Reported measurements

According to lab measurements, KHSO4 (298 K) has a density of 2320 kg/m³.

According to lab measurements, UO2 (300 K) has a density of 10890 kg/m³.

According to lab measurements, Fe has a density of 7881 kg/m³.

According to lab measurements, Al has a density of 2705 kg/m³.

According to lab measurements, CdS (film, sputtered overlay material) has a density of 4820 kg/m³.

According to lab measurements, Cs (293 K) has a density of 1899 kg/m³.

In the laboratory, Gd2O3 (C2/m, monoclinic) shows a density of 8220 kg/m³.

In the laboratory, FeSiO3 (enstatite structure, 298 K) shows a density of 4014 kg/m³.

In the laboratory, Al (99.75% Al, 293 K) shows a density of 2700 kg/m³.

According to lab measurements, Mn (293 K) has a density of 7418 kg/m³.

In the laboratory, Al2SiO5 (andalusite) shows a density of 3201 kg/m³.

According to lab measurements, Cu0.581Ni0.419 (composition converted from weight %, 293.15 K) has a density of 8800 kg/m³.

According to lab measurements, KAlSi2O6 (I41/a, leucite) has a density of 2470 kg/m³.

In the laboratory, MnOOH (Pnma, groutite, α) shows a density of 4140 kg/m³.

According to lab measurements, La (most common modification) has a density of 6170 kg/m³.

According to lab measurements, Ho (600 K) has a density of 8700 kg/m³.

In the laboratory, Rh (300 K) shows a density of 12450 kg/m³.

According to lab measurements, BN (cubic (β)) has a density of 3480 kg/m³.

According to lab measurements, Ni (film, electroplated, as deposited) has a density of 8900 kg/m³.

In the laboratory, Fe (bcc, solid at the melting point, 1809 K) shows a density of 7265 kg/m³.

According to lab measurements, Th (at STP) has a density of 11700 kg/m³.

In the laboratory, CuSO4(H2O)5 (triclinic, 298 K) shows a density of 2284 kg/m³.

According to lab measurements, B4C (ceramic) has a density of 2516 kg/m³.

In the laboratory, Bi (273 K) shows a density of 9799 kg/m³.

According to lab measurements, Dy (polycrystal, 1000 K) has a density of 8377 kg/m³.

In the laboratory, SiC (ceramic, pressureless sintered, 98.5% SiC) shows a density of 3210 kg/m³.

In the laboratory, NaCl (Fm-3m, halite) shows a density of 2150 kg/m³.

According to lab measurements, H2O (ice, below melting point) has a density of 910 kg/m³.

According to lab measurements, Ti (commercially pure, grade 2) has a density of 4500 kg/m³.

According to lab measurements, Si3N4 (ceramic, hot-pressed with MgO sintering aid, 298 K) has a density of 3200 kg/m³.

In the laboratory, Yb2O3 (Ia-3) shows a density of 9170 kg/m³.

In the laboratory, VC (Fm-3m, rock salt) shows a density of 5770 kg/m³.